Values from experiment

Ti67.6Al21.1Nb10.3Si1.0 (P63/mmc, α2, phase within two-phase alloy, composition by EDS, along a) | measured | unit cell a = 5.79 Å
YbI2 (hexagonal) | measured | unit cell a = 4.503 Å, c = 6.972 Å
NbC (Fm-3m, NaCl type) | measured | unit cell a = 4.48 Å
KCl (powder) | measured | unit cell a = 6.286 Å
Te (hexagonal, selenium type) | measured | unit cell a = 4.457 Å, c = 5.929 Å
Cu2ZnSnSe4 (film, stannite, sphalerite subcell, spray-pyrolysed) | measured | unit cell a = 5.69 Å
Ir2Sc (Fd-3m, C15) | measured | unit cell a = 7.348 Å
MoAl12 (body-centred cubic) | measured | unit cell a = 7.573 Å
SiC (hexagonal polytype, 293 K) | measured | unit cell a = 3.086 Å
Cu3Ga5Se9 | measured | unit cell a = 8.01 Å, c = 16.46 Å
RhSb2 | measured | unit cell c = 6.66 Å
Nb3Ge (Pm-3n, A15) | measured | unit cell a = 5.133 Å
Pb2SiO4 (M' form) | measured | unit cell a = 19.43 Å, b = 7.64 Å, c = 12.24 Å
CaMg(H2O)4Fe(OH)(PO4)2 (segelerite) | measured | unit cell a = 14.826 Å, b = 18.751 Å, c = 7.307 Å
LaOF (P4/nmm, γ, tetragonal, stabilised by excess fluoride) | measured | unit cell a = 4.091 Å, c = 5.852 Å
SnO2 (P42/mnm, cassiterite) | measured | unit cell a = 4.754 Å